Laboratory data

[lab-measured] SiC: microindentation hardness = 19 GPa
[lab-measured] (ZrO2)0.92(Y2O3)0.08 (ceramic, cubic, microwave sintered, heating rate 50 C/min): microindentation hardness = 13.72 GPa
[lab-measured] Al4SiO8 (Pbam, (001) face, mullite, approximate, 1673 K): microindentation hardness = 4 GPa
[lab-measured] TiB: microindentation hardness = 27 GPa
[lab-measured] CuGaSe2: microindentation hardness = 4.3 GPa
[lab-measured] TiC: microindentation hardness = 30 GPa
[lab-measured] CrB2 (hexagonal): microindentation hardness = 22.5 GPa
[lab-measured] OsSi2 (1 N load): microindentation hardness = 13.6 GPa
[lab-measured] Hf3O (as cast): microindentation hardness = 9.31 GPa
[lab-measured] Mg3Si4O10(OH)2 (talc): microindentation hardness = 0.14 GPa
[lab-measured] PtB1.1 (298 K): microindentation hardness = 9.2 GPa
[lab-measured] Al2O3 (ceramic, corundum): microindentation hardness = 28 GPa
[lab-measured] CuI (F-43m, zincblende): microindentation hardness = 0.192 GPa
[lab-measured] HoB12 (load 1 N, 298 K): microindentation hardness = 26.5 GPa
[lab-measured] ZrC (polycrystal, Berkovich indenter, 2 N load): microindentation hardness = 25.15 GPa
[lab-measured] Si3N4: microindentation hardness = 16.9 GPa
[lab-measured] HfB2 (load 1.6 N, 298 K): microindentation hardness = 23.5 GPa
[lab-measured] TiC (ceramic): microindentation hardness = 29.4 GPa
[lab-measured] TiB2 (ceramic, hot-pressed, 98% dense, load 9.8 N, 296 K): microindentation hardness = 25.6 GPa
[lab-measured] AlN (P63mc, wurtzite): microindentation hardness = 12 GPa
[lab-measured] LaSi2 (load 0.5-0.8 N, 293 K): microindentation hardness = 4.76 GPa
[lab-measured] OsSi2 (load 0.5 N): microindentation hardness = 19.5 GPa
[lab-measured] MgO (ceramic): microindentation hardness = 9 GPa
[lab-measured] CdS: microindentation hardness = 1.25 GPa